Experimental results

Task: give the experimental result for Al (commercial purity 99.5%).
Answer: Young's modulus 70 GPa

Task: give the experimental result for SiC (ceramic, pressureless sintered, <1% foreign phase).
Answer: Young's modulus 390 GPa

Task: give the experimental result for Cu (140 K).
Answer: Young's modulus 135.4 GPa

Task: give the experimental result for HfC (ceramic, sample density 11.94 g/cm3, 298 K).
Answer: Young's modulus 424.4 GPa